formula	Young's modulus (measured) [GPa]
Si3N4 (ceramic, technical ceramic, density 3.2 g/cm3)	330
SiC (ceramic, hot isostatically pressed, Al-doped, density 3.21 g/cm3)	450